Laboratory data

Experiments find that Y2BaCu0.8Mg0.2O5 (ceramic, microwave frequency, cold isostatically pressed) has a static permittivity of 10.

Experiments find that Ta2O5 (approximate, 298 K) has a static permittivity of 25.

Experiments find that ZrSiO4 (298 K) has a static permittivity of 11.5.

Experiment gives FeCO3 (siderite, at MHz frequencies) a static permittivity of 9.3.

Experiments find that PbZr0.51Ti0.47Li0.005Nb0.015O3 (ceramic, poled, eps33 at constant stress) has a static permittivity of 1800.

Experiments find that Sr0.5Ba0.5Nb2O6 (constant stress (unclamped), along c) has a static permittivity of 400.

Experiments find that Pb(Zn0.3Nb0.6Ti0.1)O3 (perovskite, 33 component, constant stress, morphotropic phase boundary composition) has a static permittivity of 2200.

Experiments find that BaTiO3 (ceramic, poled, perpendicular to poling axis, unclamped, typical value) has a static permittivity of 1450.